Values from experiment

MoOPO4 (one short bond of distorted octahedron, for Mo-O) | lab-measured | bond length 1.66 Å
CuSO4(H2O)5 (water H2O(8), first H, for O-H) | lab-measured | bond length 0.96 Å